composition & method & gap (negative if inverted) [eV] \\
\hline
HgTe (77 K) & experiment & -0.25 \\
Sn (Fd-3m, diamond cubic, semimetal) & experiment & -0.4 \\
HgTe (estimated for 0 K, 0 K) & experiment & -0.3 \\
HgSe (F-43m, zincblende, semimetal) & experiment & -0.06 \\